Values from experiment

## Sm2O3 (monoclinic, 298 K)
Experimental results
formation enthalpy: -1823 kJ/mol

## Li3N
Experimental results
formation enthalpy: -155 kJ/mol

## Fe0.90S (pyrrhotite, 298.15 K)
Experimental results
formation enthalpy: -97.6 kJ/mol

## CdHg (β, relative to liquid Hg, 298 K)
Experimental results
formation enthalpy: -8.7 kJ/mol

## P4O6 (298 K)
Experimental results
formation enthalpy: -1640.1 kJ/mol

## ReO3 (298 K)
Experimental results
formation enthalpy: -593.27 kJ/mol

## PbCl2 (298 K)
Experimental results
formation enthalpy: -361 kJ/mol

## ReCl3 (298 K)
Experimental results
formation enthalpy: -263.8 kJ/mol

## TeI (α, 298.15 K)
Experimental results
formation enthalpy: -7.91 kJ/mol

## Cu2O (298.15 K)
Experimental results
formation enthalpy: -170.71 kJ/mol

## Na3Sc(SO4)3
Experimental results
formation enthalpy: -3954 kJ/mol

## CaO (298 K)
Experimental results
formation enthalpy: -634.7 kJ/mol

## GaAs (298 K)
Experimental results
formation enthalpy: -81.63 kJ/mol

## PbO (298 K)
Experimental results
formation enthalpy: -219.7 kJ/mol

## VO (298 K)
Experimental results
formation enthalpy: -420 kJ/mol

## Hg2I2 (298 K)
Experimental results
formation enthalpy: -120.9 kJ/mol